The band gap of ZrTe5 is about 0.07 eV. With a band gap of 0.72 eV, Hg3In2Te6 is a semiconductor.